| Material | Bandgap (eV) |
|---|---|
| Zr2Al | 0 |
| CePd2Al3 | 0 |